Values from experiment

compound, source, static permittivity
Sr0.61Ba0.39Nb2O6 (along c), experimental, 900
"CaLa4Ti5O17 (ceramic, microwave frequency)", experimental, 55.2
"CsI (Pm-3m, CsCl type)", experimental, 6.59
"Li2SO4(H2O) (clamped, along b)", experimental, 9
"Pb0.80Ca0.20TiO3 (ceramic, poled, constant stress, perpendicular to poling axis, 298 K)", experimental, 131
NaBr (298 K), experimental, 6.27
"LiCl (Fm-3m, B1, at 166 kHz)", experimental, 10.62
PbTi0.45Zr0.55O3 (ceramic), experimental, 500